Experimental results

By experiment, one obtains for CuInS2 a melting point of 1050 °C.

Measurements on CsBO2 (cubic) yield a melting point of 732 °C.

By experiment, one obtains for CuTe a melting point of 340 °C.

By experiment, one obtains for Bi12TiO20 a melting point of 875 °C.

Measurements on K yield a melting point of 63.71 °C.

Measurements on Zn3As2 (under pressure) yield a melting point of 1015 °C.

By experiment, one obtains for Hg2SnS2Br2 (incongruent) a melting point of 292 °C.

By experiment, one obtains for N2O (Pa-3) a melting point of -90.91 °C.

By experiment, one obtains for Al2TiO5 a melting point of 1860 °C.

By experiment, one obtains for Th2S3 a melting point of 1950 °C.

By experiment, one obtains for Eu2GeS4 (incongruent) a melting point of 1160 °C.

By experiment, one obtains for Zn3Sb2 a melting point of 565 °C.

Measurements on Pt0.442Rh0.558 yield a melting point of 1940 °C.

By experiment, one obtains for BeO a melting point of 2535 °C.

By experiment, one obtains for NiAs a melting point of 967 °C.

By experiment, one obtains for KAg(NO3)2 (incongruent) a melting point of 136 °C.